Reported measurements

- CaFe2As2 (to collapsed tetragonal, 300 K): transition pressure (experimental) 1.7 GPa
- ZnAl2Se4 (I-4, defect chalcopyrite, to disordered NaCl-type structure, from vanishing of Raman spectrum): transition pressure (experimental) 14.4 GPa
- KCN (II, to IV, 193 K): transition pressure (experimental) 1.73 GPa
- HgSe (metallization): transition pressure (experimental) 15.5 GPa
- NaCl (Fm-3m, NaCl type, to CsCl type (coordination 6 to 8)): transition pressure (experimental) 30 GPa
- Yb (cI2 (W type), to hP2 (Mg type), 298 K): transition pressure (experimental) 26 GPa
- AgNO3 (III-IV phase boundary, 473 K): transition pressure (experimental) 3.94 GPa
- SiO2 (P42/mnm, stishovite, to CaCl2 structure, approximate): transition pressure (experimental) 50 GPa
- Yb2O3 (Ia-3, C-type, to B-type monoclinic, on compression): transition pressure (experimental) 14 GPa
- LiBH4 (powder, room-temperature ambient-pressure phase, to tetragonal high-pressure phase, on compression, no pressure medium, 298 K): transition pressure (experimental) 1.1 GPa
- GaP (pressure calibration point, 298 K): transition pressure (experimental) 23 GPa
- Si (cubic Si(I), to beta-tin Si(II), pure hydrostatic, approximate): transition pressure (experimental) 12 GPa
- Bi (second, higher-pressure polymorphic transition used for pressure calibration): transition pressure (experimental) 7.7 GPa
- Fe (α (bcc), to ε (hcp)): transition pressure (experimental) 13 GPa
- ErSb (Fm-3m, NaCl type, to CsCl type, 298 K): transition pressure (experimental) 25 GPa
- NH4HSO4 (I, to phase II, 353 K): transition pressure (experimental) 0.1491 GPa
- Fe0.94O (wüstite, approximate, under shock compression (heated); final structure not stated; not seen in room-temperature static compression): transition pressure (experimental) 70 GPa
- Zr (polycrystal, α, to omega phase, shock loading, high purity, 298 K): transition pressure (experimental) 7.1 GPa
- Co (P63/mmc, hP2-Mg type (hcp), to cF4-Cu type (ccp), 298 K): transition pressure (experimental) 105 GPa
- BiFeO3 (rhombohedral, from break in band gap versus pressure): transition pressure (experimental) 3.4 GPa
- HgTe (cinnabar, to rock salt structure): transition pressure (experimental) 8 GPa
- ScH3 (hexagonal, onset, approximate, to structure with cubic close-packed metal atoms, 298 K): transition pressure (experimental) 30 GPa
- ZrSiO4 (zircon, to reidite, on compression, 373 K): transition pressure (experimental) 18.7 GPa
- LiBH4 (high-pressure phase II, to phase III, onset on compression): transition pressure (experimental) 10 GPa
- SiO2 (quartz, to quartz II, approximate onset, coexisting with amorphous phase, 298 K): transition pressure (experimental) 21 GPa
- Sn (298 K): transition pressure (experimental) 9.4 GPa
- KCl (low-pressure phase, to high-pressure phase, on compression, hydrostatic): transition pressure (experimental) 2.12 GPa
- Ge (to metallic beta-tin structure, 298 K): transition pressure (experimental) 10 GPa
- Tm (hR24-Pr, to mC4-Ce type, 298 K): transition pressure (experimental) 124 GPa
- KHSO4 (III, to IV, 324.6 K): transition pressure (experimental) 0.59 GPa
- SnTe (Fm-3m, β, rock salt, to orthorhombic γ-SnTe): transition pressure (experimental) 1.8 GPa
- ZnS: transition pressure (experimental) 16.2 GPa